Measured properties

[experimental] ReCl4 (Curie-Weiss fit, for Re, 90 to 300 K): effective paramagnetic moment = 1.51 μB
[experimental] Tm (P63/mmc, hcp, Curie-Weiss fit above 55 K, for Tm): effective paramagnetic moment = 7.61 μB
[experimental] YbNiGa (for Yb): effective paramagnetic moment = 4.5 μB
[experimental] KRuF6 (for Ru, 295 K): effective paramagnetic moment = 3.48 μB